Researchers measured La1.85Sr0.15CuO4 (La-O(1), for La-O) and found that its bond length is 2.64 Å.
Researchers measured Li14Cr2N8O (P-3, fluorite-derived, mean over 4 neighbours, for Cr-N) and found that its bond length is 1.75 Å.
When Fe (fcc, for Fe-Fe, 1189 K) is measured, the bond length is 2.579 Å.
When ZrC (for Zr-C) is measured, the bond length is 2.34 Å.
When PdSb2 (Pa-3, pyrite type, for Pd-Sb) is measured, the bond length is 2.69 Å.
Researchers measured V3O7 (C2/c, shortest V-O distance, in VO5 polyhedra, for V-O) and found that its bond length is 1.58 Å.
When Sr2P2O7 (α, mean over all PO4 tetrahedra, for P-O) is measured, the bond length is 1.52 Å.
When Al2Ge2O7 (C2/c, mean in AlO5 bipyramid, for Al-O) is measured, the bond length is 1.85 Å.
When K2Se (antifluorite, for K-Se) is measured, the bond length is 3.324 Å.
Researchers measured Rb2Pt(CN)4(H2O)1.5 (Pt-Pt spacing along chain, for Pt-Pt) and found that its bond length is 3.421 Å.
Researchers measured Ba2CuF6 (C2/m, shorter of two Cu-F distances, for Cu-F) and found that its bond length is 1.85 Å.
When LaF3 (LaF3 type, shortest of several M-F distances, for La-F) is measured, the bond length is 2.421 Å.
When Tb (P63/mmc, α (hcp), mean over the 12 nearest neighbours, for Tb-Tb, 298 K) is measured, the bond length is 3.57 Å.
Researchers measured Al (Fm-3m, fcc, for Al-Al, 298 K) and found that its bond length is 2.863 Å.
When TcOF4 (longer bridging Tc-F bond, for Tc-F) is measured, the bond length is 2.26 Å.
When MgSiO3 (R-3, ilmenite, mean over octahedral Si site, for Si-O, 298 K) is measured, the bond length is 1.799 Å.
Researchers measured AgI (F-43m, zincblende, for Ag-I) and found that its bond length is 2.814 Å.
Researchers measured (NH4)2TeCl6 (for Te-Cl) and found that its bond length is 2.538 Å.
When GaS (hP8, for Ga-S) is measured, the bond length is 2.33 Å.
Researchers measured SrCl2 (Fm-3m, for Sr-Cl) and found that its bond length is 3.019 Å.
Researchers measured HgF2 (for Hg-F) and found that its bond length is 2.4 Å.
When AgCl (six-coordinate structure, for Ag-Cl) is measured, the bond length is 2.78 Å.
When Zn5(CO3)2(OH)6 (hydrozincite, average over Zn sites, for Zn-O) is measured, the bond length is 2.02 Å.
Researchers measured CaSO4(H2O)2 (gypsum, water, second H, for O-H) and found that its bond length is 0.981 Å.